Experimental results

| compound | thermal conductivity [W/(m K)], measured |
|---|---|
| Al (99% pure Al, 291 K) | 211 |
| KBr (80 K) | 15.5 |
| Ag (273 K) | 458.57 |
| H2O (ice, solid) | 2.1 |
| Ag (very pure, 83 K) | 460 |
| Sb2Te3 (film, lattice part, electronic part subtracted by Wiedemann-Franz law, co-evaporated film, 300 K) | 1.38 |
| BeO (ceramic, unirradiated, 1073 K) | 40 |
| Al2SiO5 (polycrystal, kyanite, 298 K) | 17.4 |
| Pt (90 K) | 76.1 |
| Cr (bcc, 298 K) | 93.9 |
| Ti (P63/mmc, alpha, hcp, commercially pure) | 14.99 |
| TiC (Fm-3m, B1 (NaCl)) | 33.2 |